Reported measurements

When Fe0.82V0.18 (polycrystal, paramagnetic range, for Fe, 1153 to 1473 K) is measured, the diffusion prefactor D0 is 7 cm²/s.

When Fe (α (bcc), for H) is measured, the diffusion prefactor D0 is 0.001 cm²/s.

When Fe (for Ag, 1021 to 1161 K) is measured, the diffusion prefactor D0 is 1950 cm²/s.

When Fe (Fm-3m, γ (fcc), dilute, for V, 1373 to 1623 K) is measured, the diffusion prefactor D0 is 0.28 cm²/s.

When V (dilute limit, for H) is measured, the diffusion prefactor D0 is 0.00031 cm²/s.

When W (for N, 1273 to 2073 K) is measured, the diffusion prefactor D0 is 0.00237 cm²/s.

Researchers measured Si (amorphous, trap-limited, long annealing time limit, for K) and found that its diffusion prefactor D0 is 200 cm²/s.

Researchers measured GaAs (film, MBE-grown, Si-doped, AlN-capped anneal, for Si, 1023 to 1323 K) and found that its diffusion prefactor D0 is 3.5e-07 cm²/s.

When MgO (for O, 1293 to 1723 K) is measured, the diffusion prefactor D0 is 2.4e-07 cm²/s.

Researchers measured NaCl (for Cl) and found that its diffusion prefactor D0 is 56 cm²/s.

Researchers measured Nb (polycrystal, for Co, 1823 to 2303 K) and found that its diffusion prefactor D0 is 0.74 cm²/s.

When Ni (chemical interdiffusion, 0-0.17 at% Al, for Al, 1073 to 1243 K) is measured, the diffusion prefactor D0 is 1.1 cm²/s.

Researchers measured Nb (for Fe) and found that its diffusion prefactor D0 is 1.5 cm²/s.

Researchers measured Co (polycrystal, paramagnetic range, for Ni, 1465 to 1570 K) and found that its diffusion prefactor D0 is 0.1 cm²/s.

Researchers measured Ag0.589Mg0.411 (Pm-3m, B2, for Ag, 773 to 973 K) and found that its diffusion prefactor D0 is 0.09 cm²/s.

Researchers measured Na (polycrystal, second term of two-exponential fit, for Na, 195 to 371 K) and found that its diffusion prefactor D0 is 0.0057 cm²/s.